Laboratory data

formula	density (experimental) [g/cm³]
Mo	10
LiAlSi2O6(H2O) (bikitaite)	2.28
Fe3O4 (magnetite, printed as specific gravity)	5.175
Ba2NaNb5O15 (orthorhombic, 298 K)	5.4076
Al2O(SiO4) (P-1, kyanite)	3.6
Pr (β, higher allotrope, not at 20 C)	6.64
Co58Ta7B35 (amorphous)	8.96
(NH4)3VS4 (specific gravity)	1.6202